- MgO2 (cubic): unit cell (measured) a = 4.84 Å
- B4C: unit cell (measured) a = 5.61 Å, c = 12.14 Å
- Ar (Fm-3m, cubic close packed, 20 K): unit cell (measured) a = 5.32 Å
- CdBi4S7 (monoclinic): unit cell (measured) a = 13.11 Å, b = 4 Å, c = 11.77 Å